Values from experiment

ZnO was studied experimentally, and its exciton binding energy equals 0.0599 eV. As measured, GaAs is found to have an exciton binding energy of 0.0042 eV. Ge (direct exciton, zero magnetic field) was studied experimentally, and its exciton binding energy equals 0.0017 eV. As measured, CdS (hexagonal) is found to have an exciton binding energy of 0.0274 eV. As measured, ZnO (P63mc, wurtzite, A exciton, 4.2 K) is found to have an exciton binding energy of 0.0609 eV. ZnO was studied experimentally, and its exciton binding energy equals 0.062 eV. As measured, WS2 (monolayer) is found to have an exciton binding energy of 0.32 eV. As measured, KI (n=1 Frenkel exciton) is found to have an exciton binding energy of 0.4 eV.